{"formula": "Fe2SiO4 (Pnma, fayalite (olivine), collinear along b (Pnma) on M2, canted on M1)", "source": "measured", "magnetic order": "antiferromagnetic"}
{"formula": "UNi2Al3 (itinerant spin-density wave, incommensurate)", "source": "measured", "magnetic order": "antiferromagnetic"}
{"formula": "La0.7Sr0.2K0.1MnO3 (rhombohedral)", "source": "measured", "magnetic order": "ferromagnetic"}
{"formula": "NdCo2P2 (I4/mmm)", "source": "measured", "magnetic order": "antiferromagnetic"}
{"formula": "Er5Si4 (orthorhombic)", "source": "measured", "magnetic order": "ferromagnetic"}
{"formula": "BaNi2(PO4)2 (R-3, collinear, moments in ab plane)", "source": "measured", "magnetic order": "antiferromagnetic"}
{"formula": "Tm3Al2", "source": "measured", "magnetic order": "antiferromagnetic"}
{"formula": "Mn3B4", "source": "measured", "magnetic order": "antiferromagnetic"}
{"formula": "Cr42Mn58", "source": "measured", "magnetic order": "antiferromagnetic"}
{"formula": "HoCo2Si2 (powder, tetragonal)", "source": "measured", "magnetic order": "antiferromagnetic"}
{"formula": "Mn4.9Fe0.1Ge3 (P63/mcm, D8_8, 10 K)", "source": "measured", "magnetic order": "ferromagnetic"}
{"formula": "Li0.5Fe2.5O4 (P4332, ordered spinel)", "source": "measured", "magnetic order": "ferrimagnetic"}